Reported measurements

Na3Fe5O9 (C2/c) | experimental | magnetic order antiferromagnetic
CoF2 (P42/mnm, rutile) | experimental | magnetic order antiferromagnetic
CaSrFe1.5Mn0.5O5 (Gy-type at low temperature) | experimental | magnetic order antiferromagnetic
DyCo4B4 | experimental | magnetic order antiferromagnetic
Pr0.667Ca0.333MnO3 (Pnma, orthorhombic, CE-type, canted with ferromagnetic component below about 100 K) | experimental | magnetic order antiferromagnetic
Fe2O3 (γ (maghemite), spinel structure) | experimental | magnetic order ferrimagnetic
BiFeO3 (R3c, ceramic, rhombohedral perovskite, 300 K) | experimental | magnetic order antiferromagnetic
CrN (Pnma, orthorhombic, bulk) | experimental | magnetic order antiferromagnetic
SrFeAsF | experimental | magnetic order antiferromagnetic
VCo2O4 (spinel) | experimental | magnetic order ferrimagnetic
EuPt4Ge12 (Im-3, filled skutterudite) | experimental | magnetic order antiferromagnetic
HoCo4B | experimental | magnetic order ferrimagnetic